- NbSi2 (298 K): heat capacity (measured) 15.443 cal/(mol K)
- ErCl3(H2O)6 (extrapolated from below about 260 K to 298 K, 298 K): heat capacity (measured) 82.3 cal/(mol K)
- PuF4 (298 K): heat capacity (measured) 28.88 cal/(mol K)
- Na4P2O7 (290 to 371 K): heat capacity (measured) 60.7 cal/(mol K)